## Cu (183 K)
Lab-measured results
linear thermal expansion coefficient: 15 10⁻⁶/K

## Pd (mean coefficient, 273 to 373 K)
Lab-measured results
linear thermal expansion coefficient: 12 10⁻⁶/K

## GeO2 (tetragonal, along a, 673 to 1073 K)
Lab-measured results
linear thermal expansion coefficient: 11 10⁻⁶/K

## GdB6 (mean from 293 K to the range 773-1073 K)
Lab-measured results
linear thermal expansion coefficient: 8.7 10⁻⁶/K

## AlN (ceramic, 200 W/m/K grade substrate, 293 to 573 K)
Lab-measured results
linear thermal expansion coefficient: 4.6 10⁻⁶/K

## Mg (293 K)
Lab-measured results
linear thermal expansion coefficient: 27 10⁻⁶/K

## H2O (ice Ih, approximate, nearly isotropic, 273 K)
Lab-measured results
linear thermal expansion coefficient: 50 10⁻⁶/K

## PbSe (Fm-3m, clausthalite, 300 K)
Lab-measured results
linear thermal expansion coefficient: 19 10⁻⁶/K